compound	magnetic order (lab-measured)
NpMn2Si2 (I4/mmm, ThCr2Si2 type)	ferromagnetic
Y2NiMnO6 (double perovskite)	ferromagnetic
FePO4 (P3121, α)	antiferromagnetic
Fe2O3 (haematite (α))	antiferromagnetic